Reported measurements

Task: give the experimental result for MnCO3 (R-3c, rhodochrosite, natural mineral, typical average).
Answer: density 3.7 g/cm³

Task: give the experimental result for Hg4GeS6 (low-temperature monoclinic).
Answer: density 6.9 g/cm³

Q: What density has been measured for BaAl2Si2O8 (barium feldspar)?
A: 3.4 g/cm³.

Q: What density has been measured for TlF (orthorhombic, 277 K)?
A: 8.2 g/cm³.

Q: What density has been measured for CaF2 (polycrystal, hot-pressed, 99.998% dense)?
A: 3.2 g/cm³.

Task: give the experimental result for Pr(OH)3.
Answer: density 4.7 g/cm³

Task: give the experimental result for (MgCO3)3Mg(OH)2(H2O)3.
Answer: density 2.2 g/cm³

Q: What density has been measured for Pa (tetragonal, 298 K)?
A: 15 g/cm³.

Task: give the experimental result for Li4SiO4.
Answer: density 2.3 g/cm³

Task: give the experimental result for LaF3 (hexagonal).
Answer: density 5.9 g/cm³

Task: give the experimental result for Na2SiO3(H2O)8.
Answer: density 1.7 g/cm³

Q: What density has been measured for Ba(B(OH)4)2(H2O) (P21/c, powder)?
A: 2.8 g/cm³.

Task: give the experimental result for Be4Si2O7(OH)2 (Cmc21, bertrandite, calculated from X-ray cell).
Answer: density 2.6 g/cm³

Task: give the experimental result for MnFe2O4.
Answer: density 5 g/cm³

Q: What density has been measured for K4Fe(CN)6(H2O)3 (290 K)?
A: 1.9 g/cm³.

Task: give the experimental result for K2Sr9Nb20O60 (tetragonal tungsten bronze).
Answer: density 5.1 g/cm³